Laboratory data

- Ta (293 K): resistivity (experimental) 12.4 μΩ cm